Values from experiment

By experiment, one obtains for Na2SO4(H2O)10 (mirabilite) a density of 1.5 g/cm³.

By experiment, one obtains for Al a density of 2.71 g/cm³.

By experiment, one obtains for Eu (293 K) a density of 5.17 g/cm³.

By experiment, one obtains for NaHCa2Al4(CO3)4(OH)10 (P4/nmm, tunisite, calculated from X-ray cell) a density of 2.48 g/cm³.